ZnO (film, spin-coated then dipped) | experimental | unit cell c = 5.208 Å
Ni0.7Ti0.3Fe2O4 (Fd-3m, polycrystal, spinel, 298 K) | experimental | unit cell a = 8.388 Å
Co2Ti0.75Al1.25 (Fm-3m, polycrystal, L21 Heusler) | experimental | unit cell a = 5.818 Å
FeSe (P63/mmc, NiAs type) | experimental | unit cell a = 3.61 Å, c = 5.87 Å
Ca3Fe2(SiO4)3 (andradite) | experimental | unit cell a = 12.04 Å
Mo0.2TaS2 (P63/mmc) | experimental | unit cell a = 3.29 Å, c = 12.3 Å
AgPbSbS3 (freieslebenite, monoclinic) | experimental | unit cell c = 5.88 Å
(ZrO2)0.85(Y2O3)0.15 (Fm-3m, cubic fluorite) | experimental | unit cell a = 5.157 Å
KB5O6(OH)4(H2O)2 | experimental | unit cell a = 11.062 Å, b = 11.175 Å, c = 9.041 Å
HfS3 | experimental | unit cell b = 3.6 Å, c = 8.97 Å
Nd2O3 (P-3m1, A-type hexagonal, along c) | experimental | unit cell c = 6.009 Å
Mg2Ge (Fm-3m, cubic) | experimental | unit cell a = 6.39 Å
AuTi3 (cP8) | experimental | unit cell a = 5.1 Å
CeO2 (Fm-3m, CaF2 type) | experimental | unit cell a = 5.395 Å
BaSiO3(H2O)5.3 (P21cn setting) | experimental | unit cell a = 8.43 Å, b = 12.96 Å, c = 15.01 Å
Zr (α) | experimental | unit cell a = 3.229 Å, c = 5.139 Å
GdAlO3 (perovskite, cubic or pseudocubic cell) | experimental | unit cell a = 3.71 Å
KZnF3 (E2_1 (perovskite type)) | experimental | unit cell a = 4.06 Å
Fe2O(SO4)2(H2O)7 (amarantite) | experimental | unit cell a = 8.976 Å, b = 11.678 Å, c = 6.698 Å
RbReO4 (scheelite type) | experimental | unit cell a = 5.815 Å, c = 13.193 Å
Na2TeO4 (monoclinic) | experimental | unit cell a = 10.632 Å, b = 5.161 Å, c = 13.837 Å
K6Na3Al9Si27O72(H2O)8 (P6/mmm, Linde L) | experimental | unit cell a = 18.4 Å, c = 7.5 Å
Sm(NO3)3(H2O)6 (triclinic, 298 K) | experimental | unit cell a = 9.2 Å, b = 11.7 Å, c = 6.78 Å
ZrO2 (cubic) | experimental | unit cell a = 5.117 Å